Experimental results

Q: What Curie temperature has been measured for Sm2Fe17N3 (rhombohedral)?
A: 749 K.